Values from experiment

In the laboratory, KAlSi3O8 (C2/m, orthoclase) shows a density of 2.571 g/cm³.
In the laboratory, AgCuSe (P4/nmm, tetragonal) shows a density of 7.91 g/cm³.